| composition | defect level below the conduction band [eV], experimental |
|---|---|
| CdS (donor, on Cd site, for In) | 0.03 |